Laboratory data

When Ni (Fm-3m, fcc, for Ni-Ni) is measured, the bond length is 2.5 Å.
Researchers measured K2NiP2 (Cmcm, shared edge, for P-P) and found that its bond length is 2.2 Å.
Researchers measured Ni4.6Si2B (I4/mcm, W5Si3 type, partially occupied Ni site, for Ni-Ni) and found that its bond length is 2.1 Å.
When Cd (P63/mmc, hcp, six neighbours in the basal plane; other six at 3.28 A, for Cd-Cd) is measured, the bond length is 3 Å.
When Ni(OH)2 (CdX2 type (layered), for Ni-O) is measured, the bond length is 2.1 Å.
Researchers measured MgH2 (rutile type, four of the six M-X bonds, for Mg-H) and found that its bond length is 2 Å.
When Hg2F2 (for Hg-F) is measured, the bond length is 2.1 Å.
Researchers measured Gd3(BO3)2F3 (C2/c, Gd1-O1, shortest to a fully ordered O site, for Gd-O, 293 K) and found that its bond length is 2.3 Å.
Researchers measured V3Sb (Pm-3n, A15, for V-V) and found that its bond length is 2.5 Å.
Researchers measured MnPS3 (for Mn-S) and found that its bond length is 2.6 Å.
Researchers measured NaAlSi3O8 (high albite (feldspar), mean of 4 bonds, T2m site, for (Al0.25Si0.75)-O) and found that its bond length is 1.6 Å.
Researchers measured NH4NO3 (Pmmn, IV, longer of two N-O distances, for N-O) and found that its bond length is 1.3 Å.
When (TaSe4)2I (I422, tetragonal, for Ta-Ta, along c) is measured, the bond length is 3.2 Å.
When W1.17N (R-3m, film, δ_R^VI, for W-N) is measured, the bond length is 2.1 Å.
Researchers measured XeOTeF4(OH)(HF)AsF6 (P-1, for Xe-O, 117 K) and found that its bond length is 2 Å.
Researchers measured Ba0.6Sr0.4TiO3 (for Ti-O) and found that its bond length is 2 Å.